Experimental results

- Ir3Si5 (monoclinic): monoclinic angle β (experimental) 117 °
- InGaBr4 (monoclinic): monoclinic angle β (experimental) 106 °
- K2PaF7: monoclinic angle β (experimental) 125 °
- K2(VO2)(PO4): monoclinic angle β (experimental) 111 °
- K2Co3(P2O7)2(H2O)2 (P21/a setting): monoclinic angle β (experimental) 99 °
- Mn2AsO4(OH) (sarkinite): monoclinic angle β (experimental) 109 °
- NaSr(BO3) (powder): monoclinic angle β (experimental) 101 °
- Bi0.7Yb1.3WO6: monoclinic angle β (experimental) 104 °
- CaSnOSiO4 (malayaite): monoclinic angle β (experimental) 113 °
- NH4CuCl3 (monoclinic): monoclinic angle β (experimental) 98 °
- OsSbSe (arsenopyrite type, 298 K): monoclinic angle β (experimental) 112 °
- FeAl7(PO4)4(PO3OH)2(OH)8(H2O)16 (matulaite): monoclinic angle β (experimental) 99 °
- NaFe2Al(PO4)3 (ferrorosemaryite): monoclinic angle β (experimental) 114 °
- Pu (powder, α, enriched to 99.9% 242Pu, 140 K): monoclinic angle β (experimental) 102 °
- Na6Si2Te6 (monoclinic): monoclinic angle β (experimental) 120 °
- CaFe3Si2O8(OH) (ilvaite, monoclinic): monoclinic angle β (experimental) 90 °